| formula | unit cell, measured |
|---|---|
| KMnF3 (orthorhombic, distorted perovskite, Pbnm setting, 65 K) | a = 5.9 Å, b = 5.9 Å, c = 8.33 Å |
| NaSeH (B22) | a = 4.66 Å, c = 9.54 Å |
| YPO4 (xenotime) | a = 6.89 Å, c = 6.04 Å |
| In53Pd33Ho14 (Im-3, 1/1 approximant, Tsai-type) | a = 15 Å |